In the laboratory, HoB4 (tetragonal) shows a melting point of 2500 °C. In the laboratory, Dy shows a melting point of 1409 °C. According to lab measurements, As (α (metallic, rhombohedral), under 28 atm vapour pressure) has a melting point of 817 °C. In the laboratory, MnTe shows a melting point of 1167 °C. According to lab measurements, SrZrO3 has a melting point of 2600 °C. According to lab measurements, SrI2 (melts with decomposition) has a melting point of 538 °C. In the laboratory, Lu shows a melting point of 1675 °C. In the laboratory, Dy4GeSe8 (congruent) shows a melting point of 1170 °C. In the laboratory, Pt0.747Ir0.253 (solidus temperature) shows a melting point of 1819 °C. In the laboratory, CaBeF4 (incongruent) shows a melting point of 890 °C. In the laboratory, PbO (massicot) shows a melting point of 887 °C. In the laboratory, K2Cr2O7 (β) shows a melting point of 398 °C.